Q: What saturation moment per atom has been measured for La0.95Ba0.05Mn0.95Ti0.05O3 (printed per Mn atom, 4.2 K)?
A: 0.038 μB.

Task: give the experimental result for MnFe2O4 (Fd-3m, spinel, 0 K).
Answer: saturation moment per atom 0.64 μB

Q: What saturation moment per atom has been measured for Ni2MnSn (L21)?
A: 1 μB.

Task: give the experimental result for Co2TiGa (Heusler).
Answer: saturation moment per atom 0.19 μB

Q: What saturation moment per atom has been measured for Co?
A: 1.8 μB.

Task: give the experimental result for Co2MnAl (Heusler).
Answer: saturation moment per atom 1 μB

Task: give the experimental result for Co (film, fcc, 2 ML film, Cu/Co/Cu(001), 4 K).
Answer: saturation moment per atom 2.1 μB

Q: What saturation moment per atom has been measured for Tm (field-induced ferromagnetic state above 28 kOe, along c)?
A: 7.1 μB.